S (monoclinic, above 100 C, for S) by measurement -> activation energy of diffusion 2.0294 eV
Si (first-order approximation, for P) by measurement -> activation energy of diffusion 3.66 eV